By experiment, one obtains for Al2Si2O5(OH)4 (dickite, monoclinic) a unit cell of a = 5.15 Å, b = 8.94 Å, c = 14.736 Å. By experiment, one obtains for Cu4SnS4 (orthorhombic, 298 K) a unit cell of b = 7.75 Å, c = 6.454 Å. By experiment, one obtains for PtSn (P63/mmc, NiAs type (B8)) a unit cell of a = 4.111 Å, c = 5.439 Å. Measurements on CrSi2 (P6222, C40) yield a unit cell of a = 4.42 Å, c = 6.35 Å.